compound, source, Knoop hardness [kgf/mm²]
"GaP (25 g load, orientation-dependent)", measured, 950